According to lab measurements, SiO2 (P42/mnm, stishovite) has a heat capacity of 42 J/(mol K).